Ag8SnSe6 (incongruent) by measurement -> melting point 735 °C
Nb (annealed) by measurement -> melting point 2470 °C
CdSnAs2 (I-42d, chalcopyrite) by measurement -> melting point 588 °C
Mn (coarsely rounded value) by measurement -> melting point 1250 °C
CaAl12O19 (approximate) by measurement -> melting point 1850 °C
Ca12Al14O33 (I-43d, cubic) by measurement -> melting point 1420 °C
Sb2O3 by measurement -> melting point 652 °C
NaI (Tl-activated scintillator) by measurement -> melting point 651 °C
PbSiO3 (alamosite) by measurement -> melting point 764 °C
ReSi by measurement -> melting point 1820 °C
TaC by measurement -> melting point 3980 °C
Mn2SiO4 (Pnma, tephroite, congruent) by measurement -> melting point 1340 °C
Li by measurement -> melting point 180 °C
InAs2Se4 (incongruent) by measurement -> melting point 605 °C
MnCl2 by measurement -> melting point 652 °C
O2 (solid) by measurement -> melting point -219 °C
AgBr by measurement -> melting point 419 °C
Mg2V2O7 by measurement -> melting point 1010 °C
Nb2Al (P42/mnm, FeCr (sigma) type, incongruent) by measurement -> melting point 1940 °C
Mn2B (congruent) by measurement -> melting point 1580 °C
Mo2B5 (hexagonal) by measurement -> melting point 2100 °C
CuSbS2 by measurement -> melting point 535 °C
Ti3W2Si10 (incongruent, peritectic to liquid + WSi2) by measurement -> melting point 1680 °C
CsCoBr3 (P63/mmc, CsNiCl3 type, approximate, within 10 C) by measurement -> melting point 470 °C
Cs3Ca2Br7 (incongruent) by measurement -> melting point 635 °C
RbNO3(HNO3)2 by measurement -> melting point 45 °C
Ca by measurement -> melting point 852 °C
ZrRh3 by measurement -> melting point 1900 °C
Gd2SiO5 (P21/c, approximate) by measurement -> melting point 1950 °C
LiYF4 (tetragonal, Nd-doped laser crystal) by measurement -> melting point 825 °C
Bi2(WO4)3 by measurement -> melting point 842 °C
K2Si4O9 (congruent) by measurement -> melting point 770 °C